Experiments find that WO3 (triclinic, phase stable between about -40 and 17 C) has a unit cell of a = 7.3 Å, b = 7.52 Å, c = 7.69 Å.

Experiments find that AgI (Im-3m, powder, alpha, bcc, 723 K) has a unit cell of a = 5.106 Å.

Experiment gives SrF2 (Fm-3m, fluorite) a unit cell of a = 5.781 Å.

Experiments find that NaEr9(SiO4)6O2 (P63/m, powder, apatite) has a unit cell of a = 9.321 Å, c = 6.728 Å.

Experiments find that Al4B2O9 (mullite type) has a unit cell of a = 7.617 Å, b = 7.617 Å, c = 2.827 Å.

Experiment gives TiC0.66 (298 K) a unit cell of a = 4.321 Å.

Experiments find that CuInS2 (I-42d, chalcopyrite) has a unit cell of a = 5.55 Å, c = 11.08 Å.

Experiment gives Cd2SnO4 (cubic spinel) a unit cell of a = 9.206 Å.